Laboratory data

## Ca0.75Sr0.25MnO3
Lab-measured results
Néel temperature: 147.5 K

## Na0.75CoO2 (γ, spin-density-wave transition, possibly phase-separated sample)
Lab-measured results
Néel temperature: 22 K